Experiment gives Mo (low-temperature limit, calorimetric, 0 K) a Debye temperature of 455 K. Experiments find that Pt (from thermal expansion, thermal expansion) has a Debye temperature of 236 K. Experiments find that Ge (fitted to heat capacity near half the Dulong-Petit value, calorimetric) has a Debye temperature of 360 K. Experiment gives BP a Debye temperature of 985 K. Experiment gives Ag (Fm-3m, fcc, calorimetric, 0 K) a Debye temperature of 228 K. Experiments find that C (Fd-3m, diamond, calorimetric) has a Debye temperature of 2000 K. Experiments find that TaC (per gram-atom of alloy, elastic) has a Debye temperature of 573 K. Experiments find that LiF (value at 0 K) has a Debye temperature of 740 K. Experiments find that Hg (solid, average over temperature range of specific-heat data, calorimetric) has a Debye temperature of 90 K. Experiments find that NaClO3 (cubic, Hill average, from room-temperature elastic constants, elastic, 298 K) has a Debye temperature of 319.7 K. Experiments find that Sn (I41/amd, white) has a Debye temperature of 200 K. Experiment gives Y (from about half the Debye temperature up to it, calorimetric) a Debye temperature of 213 K. Experiments find that Zr (calorimetric, 18 K) has a Debye temperature of 249 K. Experiment gives CuInTe2 a Debye temperature of 195 K. Experiment gives GaSb (F-43m, zincblende, low-temperature limit, calorimetric) a Debye temperature of 269 K. Experiments find that Ga (orthorhombic, for T near half the Debye temperature, calorimetric) has a Debye temperature of 240 K.